Hg0.7Tl0.3Ba2Ca2Cu3O8.44 (ceramic, Hg-1223, tetragonal, sintered in air, Hg-1223 dominant phase) | experimental | superconducting temperature 122 K
Nb3Ge (Pm-3n, film, A15, approximate, highest value, stabilized by trace O) | experimental | superconducting temperature 23 K